Measured properties

[experimental] SrIn2O4 (tunnel structure): band gap = 3.6 eV